Measured properties

As measured, GaF3 (R-3c) is found to have a density of 4.47 g/cm³.
Ba (Im-3m, bcc (A2), 298 K) was studied experimentally, and its density equals 3.61 g/cm³.
As measured, Ca5(PO4)3OH (hexagonal, theoretical (fully dense) density) is found to have a density of 3.16 g/cm³.
CrI3 (298 K) was studied experimentally, and its density equals 5.32 g/cm³.
SiO2 (quartz, initial density of shock specimen) was studied experimentally, and its density equals 2.66 g/cm³.
As measured, Na2Ca(PO4)F (nacaphite) is found to have a density of 2.85 g/cm³.
GdN (cubic, theoretical) was studied experimentally, and its density equals 9.14 g/cm³.
Sn (typical engineering figure) was studied experimentally, and its density equals 7.28 g/cm³.
As measured, Fe9(PO4)4(OH)15 (laubmannite) is found to have a density of 3.41 g/cm³.
As measured, NbN (fcc, 298 K) is found to have a density of 8.4 g/cm³.
Fe2O3 (R-3c, hematite, initial density before shock) was studied experimentally, and its density equals 5.27 g/cm³.
La2Si2O7 (P21/c, powder, type G (pseudo-orthorhombic, P21/n), 293 K) was studied experimentally, and its density equals 4.61 g/cm³.
As measured, CrBr3(H2O)6 (dibromotetraaquo isomer) is found to have a density of 2.49 g/cm³.
NaCa2Si3O8(OH) (pectolite, natural, Myrtle Creek, Oregon) was studied experimentally, and its density equals 2.86 g/cm³.
As measured, K2PtCl6 (cubic, 297 K) is found to have a density of 3.499 g/cm³.
As measured, Pt0.8234Ru0.1766 is found to have a density of 19.9 g/cm³.
TiC (NaCl type) was studied experimentally, and its density equals 4.94 g/cm³.
Fe0.947O (wustite) was studied experimentally, and its density equals 5.722 g/cm³.
As measured, Ag3AsS3 (R3c, proustite, X-ray density) is found to have a density of 5.594 g/cm³.
As measured, FeS2 (Pa-3, pyrite, printed as specific gravity) is found to have a density of 5 g/cm³.
As measured, CaGaN (tetragonal) is found to have a density of 4.29 g/cm³.
As measured, NaCa2Al5Si5O20(H2O)6 (thomsonite, approximate, natural mineral) is found to have a density of 2.3 g/cm³.
As measured, Cu2O (Pn-3m, cuprite, from specific gravity) is found to have a density of 6.14 g/cm³.
As measured, ZnTe (sphalerite) is found to have a density of 5.72 g/cm³.
ZnGa2S4 (defect chalcopyrite, structure type marked uncertain) was studied experimentally, and its density equals 3.8 g/cm³.
FeSi2 (ferdisilicite, tetragonal) was studied experimentally, and its density equals 5.05 g/cm³.
(NH4)2Mn2(SO4)3 (P213, langbeinite type, 298 K) was studied experimentally, and its density equals 2.726 g/cm³.
Na0.21K0.79AlSi3O8 (synthetic high-temperature alkali feldspar series) was studied experimentally, and its density equals 2.555 g/cm³.
As measured, Zr5Si3 is found to have a density of 6.04 g/cm³.
As measured, CaCl2 (Pnnm, C35) is found to have a density of 2.152 g/cm³.
PuOI (tetragonal) was studied experimentally, and its density equals 8.47 g/cm³.
NaI (Tl-doped scintillator) was studied experimentally, and its density equals 3.67 g/cm³.